Measurements on FeCl3 yield a melting point of 298 °C.

By experiment, one obtains for Ta a melting point of 3029 °C.